ScVTe2O8 (P21/c, calculated from unit cell) by measurement -> density 4.742 g/cm³
ZrSiO4 by measurement -> density 4.7 g/cm³
Ti5Si3 by measurement -> density 4.4 g/cm³
Be3N2 (printed as specific gravity) by measurement -> density 2.71 g/cm³
PbTaS3 (orthorhombic) by measurement -> density 7.32 g/cm³
TaC0.99 (Fm-3m, B1) by measurement -> density 14.5 g/cm³
Na0.2Ca0.8Al1.8Si2.2O8 (bytownite, specific gravity) by measurement -> density 2.72 g/cm³
HgCl2 (298 K) by measurement -> density 5.4 g/cm³
SnO2 (P42/mnm, cassiterite) by measurement -> density 6.9 g/cm³
MoO3(H2O)2 (P21/c, sidwillite) by measurement -> density 3.124 g/cm³
Cs2Mn(NH2)4 (X-ray density) by measurement -> density 3.11 g/cm³
CaO by measurement -> density 3.42 g/cm³
SbTeI (orthorhombic, X-ray density) by measurement -> density 5.96 g/cm³
NH4I (cubic, 298 K) by measurement -> density 2.514 g/cm³
TiSi2 (orthorhombic, pseudo-tetragonal) by measurement -> density 3.85 g/cm³
Co3(AsO4)2(H2O)8 (erythrite, mineral, specific gravity, rounded) by measurement -> density 3 g/cm³
Sn2SI2 (β, orthorhombic) by measurement -> density 5.32 g/cm³
(BiO)2MoO4 (koechlinite) by measurement -> density 8.26 g/cm³
Pb5(AsO3)3Cl (P63/m, finnemanite, measured specific gravity) by measurement -> density 7.265 g/cm³
PbS (Fm-3m, galena, natural galena, 295.55 K) by measurement -> density 7.57 g/cm³
InLa3Ge0.5S7 (hexagonal, calculated from X-ray cell) by measurement -> density 4.849 g/cm³
Li3Pb (Fm-3m, β-Li3Bi type, X-ray density) by measurement -> density 5.06 g/cm³
KAl2(AlSi3O10)(OH)2 (muscovite) by measurement -> density 2.75 g/cm³
Cs2Sn4S9 (orthorhombic, X-ray density from lattice parameters) by measurement -> density 3.54 g/cm³